compound & method & magnetic order \\
\hline
GdN (fcc) & experiment & ferromagnetic \\
Gd3I3C & experiment & antiferromagnetic \\
HoAl3 & experiment & antiferromagnetic \\
MnCoVAl (fully compensated) & experiment & ferrimagnetic \\
La0.667Sr0.333MnO3 & experiment & ferromagnetic \\
TbVO3 (perovskite, canted) & experiment & antiferromagnetic \\
MnSeO4 & experiment & antiferromagnetic \\
BaIrO3 (9R, weak ferromagnet) & experiment & ferromagnetic \\
NpFe2 (Fd-3m, C15 Laves (MgCu2 type)) & experiment & ferromagnetic \\
NaCa2Mn2V3O12 (Ia-3d, garnet) & experiment & antiferromagnetic \\
NiZn0.5FeTi0.5O4 (spinel) & experiment & ferrimagnetic \\
Ni2SiO4 (olivine) & experiment & antiferromagnetic \\